Laboratory data

[measured] NaI (Fm-3m, 300 K): linear thermal expansion coefficient = 44.7 10⁻⁶/K
[measured] Al2O3 (ceramic, α, 99% alumina ceramic): linear thermal expansion coefficient = 6.7 10⁻⁶/K
[measured] Ag (273 to 373 K): linear thermal expansion coefficient = 19.1 10⁻⁶/K
[measured] Y2Ti2O7 (Fd-3m, pyrochlore, linear regression of lattice parameter, relative to 0 C, 293 to 1293 K): linear thermal expansion coefficient = 10.81 10⁻⁶/K
[measured] PbMoO4 (I41/a, powder, scheelite, in the basal plane, 303 K): linear thermal expansion coefficient = 8.73 10⁻⁶/K
[measured] Al (98.8-99.6% Al, smoothed data, 273 to 373 K): linear thermal expansion coefficient = 23.8 10⁻⁶/K
[measured] TaC (ceramic): linear thermal expansion coefficient = 7.1 10⁻⁶/K
[measured] Cu (soft, 273 to 373 K): linear thermal expansion coefficient = 16.5 10⁻⁶/K
[measured] As2Te3 (amorphous): linear thermal expansion coefficient = 19 10⁻⁶/K
[measured] GeSe2 (amorphous, glass, below Tg, 300 to 500 K): linear thermal expansion coefficient = 16 10⁻⁶/K
[measured] Al2O3 (ceramic, 1073 K): linear thermal expansion coefficient = 7.76 10⁻⁶/K
[measured] SrZrO3 (298 to 1273 K): linear thermal expansion coefficient = 9.64 10⁻⁶/K
[measured] Al2O3 (ceramic, rough typical value): linear thermal expansion coefficient = 8 10⁻⁶/K
[measured] CaCO3 (R-3c, calcite, along c): linear thermal expansion coefficient = 26.2 10⁻⁶/K
[measured] Zn (298 K): linear thermal expansion coefficient = 32.4 10⁻⁶/K
[measured] Cu0.656Zn0.344 (brass, 65/35 by weight, 293 K): linear thermal expansion coefficient = 19 10⁻⁶/K